Experimental results

CaF2 (Fm-3m, at 589 nm, fluorite, colorless) | lab-measured | refractive index 1.44
Al2Si2O7 (at 589 nm, high-pressure phase, mean index, synthesised above about 100 kbar, possible OH content) | lab-measured | refractive index 1.757
SiO2 (at 589 nm, quartz, amethyst variety, least principal value) | lab-measured | refractive index 1.544
Ca4O3Cl2(H2O)15 (at 589 nm, middle principal value) | lab-measured | refractive index 1.536
SrS (Fm-3m, at 589 nm, B1) | lab-measured | refractive index 2.107
CdS (film, at 700 nm) | lab-measured | refractive index 1.96
GaAs (F-43m, at 1064 nm, zincblende, 300 K) | lab-measured | refractive index 3.4804
Fe2O3 (R-3c, at 589 nm, hematite, greatest principal value) | lab-measured | refractive index 3.22
RbCl (at 10600 nm) | lab-measured | refractive index 1.46
NaH2AsO4(H2O)1 (at 671 nm, greatest principal value) | lab-measured | refractive index 1.5563
NaAl(SiO3)2 (C2/c, at 589 nm, jadeite, greatest principal value) | lab-measured | refractive index 1.667
LiB3O5 (Pna21, at 365 nm, middle principal value) | lab-measured | refractive index 1.625
Ca(UO2)2(AsO4)2(H2O)8 (at 589 nm, uranospinite, natural, biaxial 2V 62 deg, water content variable, least principal value) | lab-measured | refractive index 1.55
As2Se3 (amorphous, at 1550 nm, annealed glass) | lab-measured | refractive index 2.83
C (Fd-3m, at 535 nm, diamond) | lab-measured | refractive index 2.4278
CaMgB6O8(OH)6(H2O)3 (at 589 nm, hydroboracite, least principal value) | lab-measured | refractive index 1.522
MnFe2(PO4)2(OH)2(H2O)8 (P-1, at 589 nm, stewartite, greatest principal value) | lab-measured | refractive index 1.66
TiO2 | lab-measured | refractive index 2.56
AsS (α (realgar), least principal value) | lab-measured | refractive index 2.46
S (optical frequencies) | lab-measured | refractive index 2
CaSiO3 (at 589 nm, wollastonite, least principal value) | lab-measured | refractive index 1.6177
CaAl2Si2O8 (at 589 nm, hexagonal anorthite, in the basal plane) | lab-measured | refractive index 1.585
SiO2 (at 1681 nm, quartz, in the basal plane) | lab-measured | refractive index 1.5258
Nb (at 4762 nm) | lab-measured | refractive index 5.1